Laboratory data

By experiment, one obtains for FeAl2O4 (spinel) a Néel temperature of 12 K.
Measurements on RbFeCl3 (three-dimensional ordering of chain compound) yield a Néel temperature of 2.55 K.
Measurements on Fe2SiO4 (γ (spinel)) yield a Néel temperature of 12 K.
Measurements on CrS1.17 yield a Néel temperature of 152 K.